Measured properties

compound	magnetic order (measured)
BaFeO2.75 (cubic perovskite)	antiferromagnetic
CrI3 (atomically thin 2D crystal)	ferromagnetic
Dy6Mn23	ferrimagnetic
CeCo12B6	ferromagnetic
NpNi2 (polycrystal, Laves phase)	ferromagnetic
Rb2Co0.5Ni0.5F4 (I4/mmm, K2NiF4 type)	antiferromagnetic
Ga0.92Mn0.08As (film, annealed, nominal 8% Mn)	ferromagnetic
SmCo2P2	antiferromagnetic
La0.6Sr0.4FeO3 (film, tetragonal perovskite, G-type, epitaxial film on SrTiO3 (001))	antiferromagnetic
Cu2MnSn (Heusler, ordered Fe3Al type)	ferromagnetic
Bi0.5Sr0.5Fe0.5Mn0.25Ti0.25O3 (ceramic, perovskite, B-site disordered)	antiferromagnetic
La2CuO4 (T (distorted K2NiF4 type))	antiferromagnetic
HoNi2B2C (commensurate)	antiferromagnetic
Mn0.725Cu0.275 (γ (tetragonal, fct))	antiferromagnetic
CuRb2Cl4(H2O)2	ferromagnetic
Gd2Sn2O7 (Fd-3m, pyrochlore)	antiferromagnetic
BiMnO3 (monoclinically distorted perovskite)	ferromagnetic
BiMnO3 (C2, polycrystal, monoclinic distorted perovskite, 20 K)	ferromagnetic
LiErF4	antiferromagnetic
MnWO4 (wolframite)	antiferromagnetic
Fe5Si3	ferromagnetic
Cr0.9063Al0.0437Mo0.05 (polycrystal, commensurate spin-density wave)	antiferromagnetic
Bi0.85Pb0.15(Fe0.925Nb0.075)O3	antiferromagnetic
LaSr2Mn2O7 (powder, n=2 Ruddlesden-Popper, layered, ferromagnetic MnO2 layers coupled antiferromagnetically within a bilayer)	antiferromagnetic
TbMnO3 (Pnma, orthorhombic perovskite, spiral)	antiferromagnetic
Mn2As (powder, tetragonal)	antiferromagnetic
Al0.25CoCrFeNi (fcc)	ferromagnetic
YbMnO3 (orthorhombic)	antiferromagnetic
HoRh2Ge2	antiferromagnetic
Y2.9La0.1Ga1.2Fe3.8O12 (Ia-3d, garnet)	ferrimagnetic
MnBi4Te7	antiferromagnetic
YTiO3 (GdFeO3 type)	ferromagnetic